Reported measurements

## Al2SiO5 (sillimanite)
Measured results
elastic constant C22: 231.9 GPa

## CaCO3 (R-3c, calcite)
Measured results
elastic constant C22: 144.5 GPa

## NH4LiSO4 (305.15 K)
Measured results
elastic constant C22: 43.99 GPa

## S (α-S)
Measured results
elastic constant C22: 12.68 GPa

## NaNO2 (orthorhombic)
Measured results
elastic constant C22: 56 GPa

## BaSO4 (barytes)
Measured results
elastic constant C22: 78.5 GPa

## Na2Al2Si3O10(H2O)2 (natrolite)
Measured results
elastic constant C22: 63.2 GPa

## Al2O3 (R-3c, sapphire)
Measured results
elastic constant C22: 494 GPa

## KNbO3
Measured results
elastic constant C22: 270 GPa

## Ba2NaNb5O15 (orthorhombic, constant electric field)
Measured results
elastic constant C22: 247 GPa

## KAl3Si3O10(OH)2 (muscovite, 298 K)
Measured results
elastic constant C22: 178 GPa

## KNbO3 (orthorhombic perovskite, polar axis c, 295 K)
Measured results
elastic constant C22: 270 GPa

## CaSO4(H2O)2 (gypsum, 298 K)
Measured results
elastic constant C22: 62.7 GPa

## MgSiO3 (orthorhombic perovskite)
Measured results
elastic constant C22: 510 GPa

## Mg0.8Fe0.2SiO3 (orthorhombic pyroxene, 298 K)
Measured results
elastic constant C22: 169.8 GPa

## Mg2SiO4 (forsterite, 1200 K)
Measured results
elastic constant C22: 171.8 GPa